| Compound | Band gap (eV) |
|---|---|
| PtSb | 0 |
| UPt2Si2 | 0 |